[measured] KNbO3 (at 532 nm, greatest principal value): refractive index = 2.377
[measured] (NH4)2SnCl6 (at 589 nm): refractive index = 1.69